[experimental] Na3AlF6 (cryolite): unit cell = a = 5.4 Å, b = 5.6 Å, c = 7.78 Å
[experimental] PtSi (MnP type): unit cell = a = 5.92 Å, b = 5.58 Å, c = 3.59 Å